{"formula": "GaN (film, undoped n-type, grown on sapphire by HVPE, with Au)", "source": "experimental", "Schottky barrier for electrons [eV]": 0.94}
{"formula": "CdS (n-type, vacuum-cleaved surface, with Cu)", "source": "experimental", "Schottky barrier for electrons [eV]": 0.36}
{"formula": "Ge ((100) face, n-type, no interlayer, with Al)", "source": "experimental", "Schottky barrier for electrons [eV]": 0.65}
{"formula": "Si (n-type Si, silicide formed by heat treatment of Pt, with PtSi)", "source": "experimental", "Schottky barrier for electrons [eV]": 0.85}
{"formula": "SiC (4H, n-type, C-face, with Au)", "source": "experimental", "Schottky barrier for electrons [eV]": 2.1}
{"formula": "ZnO (ZnO on Si, diode ideality factor 2.40, with Pd)", "source": "experimental", "Schottky barrier for electrons [eV]": 0.77}
{"formula": "Si ((111) face, flat-band barrier, vacuum-cleaved surface, with Cu)", "source": "experimental", "Schottky barrier for electrons [eV]": 0.75}
{"formula": "Si (n-type Si, with TiSi2)", "source": "experimental", "Schottky barrier for electrons [eV]": 0.61}
{"formula": "GaAs ((100) face, MBE (4x6) or c(8x2) surface, with Al)", "source": "experimental", "Schottky barrier for electrons [eV]": 0.75}
{"formula": "ZnO ((0001) face, remote oxygen plasma cleaned, ideality factor 1.3, with Pd)", "source": "experimental", "Schottky barrier for electrons [eV]": 0.73}
{"formula": "GaAs (n-type, NH4OH:H2O cleaned, as-deposited contact, with Ti)", "source": "experimental", "Schottky barrier for electrons [eV]": 0.76}
{"formula": "Si ((111) face, type A epitaxial interface, with Al)", "source": "experimental", "Schottky barrier for electrons [eV]": 0.71}
{"formula": "Si (n-type Si, polycrystalline metal, with Ru)", "source": "experimental", "Schottky barrier for electrons [eV]": 0.77}
{"formula": "SiC (P63mc, (0001) face, 6H, n-type, Si face, with Au, 300 K)", "source": "experimental", "Schottky barrier for electrons [eV]": 1.4}
{"formula": "GaN (ion sputtered and annealed surface, with Pt)", "source": "experimental", "Schottky barrier for electrons [eV]": 1.6}
{"formula": "GaAs ((100) face, n-type, no interlayer, with Al)", "source": "experimental", "Schottky barrier for electrons [eV]": 0.74}
{"formula": "InP (n-type, with Pd)", "source": "experimental", "Schottky barrier for electrons [eV]": 0.55}
{"formula": "SiC (P63mc, 4H, 1-8 ML graphene contact, Si sublimation, with C)", "source": "experimental", "Schottky barrier for electrons [eV]": 0.36}
{"formula": "SiC (P63mc, 4H, Si-face, hydrogen-terminated before metallization, with Ni)", "source": "experimental", "Schottky barrier for electrons [eV]": 1.7}
{"formula": "SiC (4H, n-type, Si-face, with Ti)", "source": "experimental", "Schottky barrier for electrons [eV]": 1.1}
{"formula": "GaAs ((100) face, 1e+16 carriers per cm³, n-type, sputtered WNx contact of unstated x, annealed 850 C 15 min, ideality factor 1.30)", "source": "experimental", "Schottky barrier for electrons [eV]": 0.93}
{"formula": "SiC (P63mc, 4H, Si-face, hydrogen-terminated before metallization, with Au)", "source": "experimental", "Schottky barrier for electrons [eV]": 1.7}
{"formula": "GaAs (approximate, Au-LaB6 contact, with LaB6)", "source": "experimental", "Schottky barrier for electrons [eV]": 0.9}
{"formula": "HfO2 (film, monoclinic, with TiN)", "source": "experimental", "Schottky barrier for electrons [eV]": 2}
{"formula": "CdTe (n-type, with Al)", "source": "experimental", "Schottky barrier for electrons [eV]": 0.76}
{"formula": "GaAs ((110) face, n-type, air-exposed cleaved surface, unannealed, with Cr, C-V)", "source": "experimental", "Schottky barrier for electrons [eV]": 0.79}
{"formula": "Ge (n-type, with Au)", "source": "experimental", "Schottky barrier for electrons [eV]": 0.5}
{"formula": "ZnO (acid etched, with Pd)", "source": "experimental", "Schottky barrier for electrons [eV]": 0.61}
{"formula": "InP (n-type, Ni/Cu bilayer contact, with Cu)", "source": "experimental", "Schottky barrier for electrons [eV]": 0.52}
{"formula": "InSb ((211) face, n-type, chemically etched surface, with Au, 77 K)", "source": "experimental", "Schottky barrier for electrons [eV]": 0.076}
{"formula": "SiC (P63mc, 4H, effective barrier of inhomogeneous contact, corrected for effective area, with Ni2Si)", "source": "experimental", "Schottky barrier for electrons [eV]": 1.5}
{"formula": "CdS (vacuum-cleaved surface, with Ni, 298 K)", "source": "experimental", "Schottky barrier for electrons [eV]": 0.45}